Experimental results

By experiment, one obtains for NaAlSi3O8 (low albite, triclinic; x2 parallel to b, x1 perpendicular to b and c) an elastic constant C34 of -8.7 GPa.